Values from experiment

[lab-measured] GaCMn3 (for Mn): ordered moment = 1.42 μB
[lab-measured] Tb3Fe5O12 (garnet, site C1, for Tb, 208 K): ordered moment = 1.74 μB